Experimental results

formula & method & cohesive energy [kcal/mol] \\
\hline
Ag (at 0 K) & experiment & 68 \\
Li & experiment & 37.3 \\
CsF & experiment & 164.5 \\
TiO2 (298 K) & experiment & 436 \\
Ta (heat of atomisation) & experiment & 187 \\
Cs (enthalpy of atomization at 298 K, 298 K) & experiment & 18.7 \\
U (sublimation enthalpy to monatomic gas at 298 K, 298 K) & experiment & 125 \\
Gd (hcp, heat of sublimation at 25 C, 298 K) & experiment & 95 \\
Ne (solid, to monatomic vapour at the melting point) & experiment & 0.52 \\
Ce (heat of sublimation at 298 K, 298 K) & experiment & 101.15 \\
Ti (atomization enthalpy at 298 K, 298 K) & experiment & 112.3 \\
Al (298 K) & experiment & 74.4 \\
Pu (enthalpy of formation of gaseous atoms at 298 K, 298 K) & experiment & 84 \\
ZnBr2 (298 K) & experiment & 159.6 \\
Rb (bcc, enthalpy of atomization at 298 K, 298 K) & experiment & 19.5 \\
Ru (P63/mmc, hcp, enthalpy of vaporisation at 298 K, 298 K) & experiment & 155 \\